Reported measurements

Q: What cohesive energy has been measured for Au (fcc, heat of atomization)?
A: 354 kJ/mol.

Q: What cohesive energy has been measured for Cr (enthalpy of atomisation)?
A: 397.5 kJ/mol.

Q: What cohesive energy has been measured for La (standard enthalpy of atomization, 298 K)?
A: 431 kJ/mol.

Q: What cohesive energy has been measured for W (Im-3m, A2 (bcc), enthalpy of sublimation at 298 K, 298 K)?
A: 849.4 kJ/mol.

Task: give the experimental result for Na (heat of atomization).
Answer: cohesive energy 109 kJ/mol

Q: What cohesive energy has been measured for Ne (fcc, extrapolated to 0 K and zero pressure, 0 K)?
A: 1.88 kJ/mol.

Q: What cohesive energy has been measured for Ne (fcc, 0 K)?
A: 1.86 kJ/mol.

Q: What cohesive energy has been measured for Yb (atomisation enthalpy at 298 K, from standard state, 298 K)?
A: 151.9 kJ/mol.

Task: give the experimental result for Te (atomisation energy).
Answer: cohesive energy 197 kJ/mol

Task: give the experimental result for Al (standard atomisation enthalpy).
Answer: cohesive energy 314 kJ/mol

Task: give the experimental result for Mn (standard enthalpy of atomisation at 298.15 K, 298 K).
Answer: cohesive energy 280.7 kJ/mol

Task: give the experimental result for SiO2 (atomization enthalpy from thermochemical formation enthalpies).
Answer: cohesive energy 1861.3 kJ/mol

Task: give the experimental result for C (heat of atomization).
Answer: cohesive energy 717 kJ/mol

Task: give the experimental result for Ca (heat of sublimation).
Answer: cohesive energy 177.9 kJ/mol

Q: What cohesive energy has been measured for Mg (atomisation enthalpy at 298.15 K, 298.15 K)?
A: 148 kJ/mol.

Task: give the experimental result for Cs.
Answer: cohesive energy 76.6 kJ/mol

Task: give the experimental result for Re (atomisation enthalpy at 298 K from standard-state element, 298 K).
Answer: cohesive energy 774 kJ/mol

Q: What cohesive energy has been measured for Ti (P63/mmc, hcp)?
A: 469.4 kJ/mol.

Q: What cohesive energy has been measured for Ir (standard enthalpy of atomisation from the element's standard state, not 0 K energy)?
A: 665 kJ/mol.

Task: give the experimental result for V (atomisation enthalpy at 298 K, from standard state, 298 K).
Answer: cohesive energy 514.2 kJ/mol

Task: give the experimental result for Zr (atomisation enthalpy).
Answer: cohesive energy 609 kJ/mol

Q: What cohesive energy has been measured for Rb (sublimation enthalpy to atoms)?
A: 82 kJ/mol.

Q: What cohesive energy has been measured for Fe (standard enthalpy of atomization)?
A: 406 kJ/mol.

Task: give the experimental result for Cs (enthalpy of atomization at 298 K, 298 K).
Answer: cohesive energy 78.7 kJ/mol

Q: What cohesive energy has been measured for Na (0 K)?
A: 107.8 kJ/mol.

Q: What cohesive energy has been measured for Rh (standard sublimation enthalpy, 298 K)?
A: 556 kJ/mol.

Q: What cohesive energy has been measured for Ti (atomisation enthalpy at 298 K, 298 K)?
A: 469 kJ/mol.

Task: give the experimental result for KMnO4 (atomisation enthalpy at 298 K, 298.15 K).
Answer: cohesive energy 2203.8 kJ/mol

Task: give the experimental result for C (diamond).
Answer: cohesive energy 717 kJ/mol

Q: What cohesive energy has been measured for Mn (enthalpy of atomization)?
A: 285 kJ/mol.

Q: What cohesive energy has been measured for Cs (atomization enthalpy at 298 K, not 0 K, 298 K)?
A: 76.5 kJ/mol.

Task: give the experimental result for Rb (atomization enthalpy at 298 K, not 0 K, 298 K).
Answer: cohesive energy 80.9 kJ/mol